FeSi2 (film, at 400 nm, β, orthorhombic, epitaxial on Si) | measured | refractive index 3.319
ZrO2 (film, at 500 nm, orthorhombic, annealed in air at 1073 K) | measured | refractive index 2.07
KFe(SO4)2(H2O) (at 589 nm, krausite, single value) | measured | refractive index 1.65
CaLiAl2(Si2BeAl)O10(OH)2 (at 589 nm, bityite, greatest principal value) | measured | refractive index 1.66